Reported measurements

[experimental] NdVO4 (I41/amd, powder, zircon, shorter of two Nd-O distances, for Nd-O): bond length = 2.4082 Å